Measurements on SrCl2 (Fm-3m) yield a Poisson's ratio of 0.292.

Measurements on TaC (polycrystal, cubic, 293 K) yield a Poisson's ratio of 0.27.

By experiment, one obtains for Y a Poisson's ratio of 0.246.

By experiment, one obtains for Na0.52WO3 (cubic, Hill average from measured single-crystal constants, 521 K) a Poisson's ratio of 0.242.

By experiment, one obtains for Zn a Poisson's ratio of 0.249.

By experiment, one obtains for Bi2Te2.7Se0.3 (polycrystal, nominal composition, Te-deficient, n-type) a Poisson's ratio of 0.265.

Measurements on Si3N4 (ceramic, 293 K) yield a Poisson's ratio of 0.22.

By experiment, one obtains for HfC (cubic) a Poisson's ratio of 0.18.

By experiment, one obtains for Sn (polycrystal, commercial purity, 298 K) a Poisson's ratio of 0.33.

Measurements on Eu (298 K) yield a Poisson's ratio of 0.152.

Measurements on SiC (4H or 6H polytype, 298 K) yield a Poisson's ratio of 0.21.

By experiment, one obtains for Gd3Ga5O12 (garnet, Hill average of single-crystal stiffnesses, 298 K) a Poisson's ratio of 0.281.

Measurements on BeO (ceramic, typical, 99% BeO ceramic) yield a Poisson's ratio of 0.23.

By experiment, one obtains for Pb (polycrystal, rod, 291 K) a Poisson's ratio of 0.45.

Measurements on Al2O3 (ceramic, 99.7% Al2O3 ceramic) yield a Poisson's ratio of 0.23.

By experiment, one obtains for Be3Al2Si6O18 (P6/mcc, beryl, sample of density 2.724 g/cm3, Hill average from single-crystal elastic constants, 298 K) a Poisson's ratio of 0.306.

Measurements on W (Im-3m, bcc, 298 K) yield a Poisson's ratio of 0.25.

By experiment, one obtains for Th a Poisson's ratio of 0.265.

Measurements on H2O (polycrystal, ice, 269 K) yield a Poisson's ratio of 0.33.

By experiment, one obtains for KAlSi3O8 (orthoclase, natural mineral) a Poisson's ratio of 0.29.

Measurements on Al67Mn8Ti25 (Pm-3m, L1_2) yield a Poisson's ratio of 0.11.

By experiment, one obtains for Zn (polycrystal, commercial purity, 298 K) a Poisson's ratio of 0.25.

Measurements on Mg (hcp) yield a Poisson's ratio of 0.31.

Measurements on Al2O3 (R-3c, polycrystal, corundum, adiabatic, 298 K) yield a Poisson's ratio of 0.236.